Values from experiment

Fe2O3 (maghemite (γ), A and B sites unresolved, for Fe, 80 K) by measurement -> hyperfine field 52 T
GdMnSi (P4/nmm, PbFCl type, dilute 119Sn impurity atoms in the host, field sign negative, for Sn, 5 K) by measurement -> hyperfine field 28 T
Y1.5Gd1.5Al0.4Cr0.4Fe4.2O12 (Ia-3d, powder, garnet, tetrahedral (d) site, for Fe, 298 K) by measurement -> hyperfine field 37 T
MnSn2 (Sn00 site, purely anisotropic transferred field, for Sn) by measurement -> hyperfine field 4.9 T
Fe7(Se0.90Te0.10)8 (average over all sites, for Fe, 15 K) by measurement -> hyperfine field 23 T
Fe2O3 (maghemite, sextet with isomer shift 0.36 mm/s, for Fe, 4.2 K) by measurement -> hyperfine field 53 T
Fe3O4 (spinel, octahedral Fe2.5+, 46% component, for Fe, 310 K) by measurement -> hyperfine field 46 T
NdP (for Nd) by measurement -> hyperfine field 266 T
EuO (ferromagnetic NNNN spin structure, for Eu) by measurement -> hyperfine field 31 T
Fe2.67O4 (powder, maghemite, tetrahedral A site, for Fe, 20 K) by measurement -> hyperfine field 51 T
KFeF4 (low-temperature saturation value, for Fe) by measurement -> hyperfine field 53 T
Pr2Fe14B (4g site, for Pr, NMR, 4.2 K) by measurement -> hyperfine field 280 T
Fe2.625Cr0.375Al0.5Si0.5 (Fe with 2 Fe nearest neighbours, for Fe, 298 K) by measurement -> hyperfine field 7.9 T
Ca0.5La0.5FeO2.618 (powder, perovskite, tetrahedral Fe3+, S=5/2, 18% component, for Fe) by measurement -> hyperfine field 44 T
Ti0.9Fe0.1O2 (P42/mnm, polycrystal, rutile, Fe3+ distributed sextet, for Fe, 4.3 K) by measurement -> hyperfine field 41 T
Bi0.8Pb0.2FeO2.9 (R3c, ceramic, rhombohedrally distorted perovskite, minority sextet (12%), Fe3+ in non-octahedral, mainly tetrahedral, coordination, for Fe, 298 K) by measurement -> hyperfine field 46 T
Gd2Fe14C (8j1 site, for Fe, 4.2 K) by measurement -> hyperfine field 31 T
Fe0.88Sn0.12OOH (powder, goethite, field at maximum probability of distribution, for Fe, 17 K) by measurement -> hyperfine field 50 T
FeOOH (akaganeite, first of three sextets, for Fe, 4.2 K) by measurement -> hyperfine field 49 T
FeF3 (rhombohedral (r-FeF3), for Fe) by measurement -> hyperfine field 62 T
GdMnSi (dilute 119Sn impurity in host, for Sn, 5 K) by measurement -> hyperfine field 28 T
EuSe (antiferromagnetic NSNS spin structure, for Eu) by measurement -> hyperfine field 26 T
SrFe12O19 (powder, M-type hexagonal ferrite, 4f2 octahedral site, for Fe, 298 K) by measurement -> hyperfine field 52 T
Fe (bulk ferromagnetic Fe, for Fe, 298 K) by measurement -> hyperfine field 33 T